Values from experiment

Researchers measured In7SbTe6 (5e+18 carriers per cm³, p-type, 300 K) and found that its hole mobility is 440 cm²/(V s).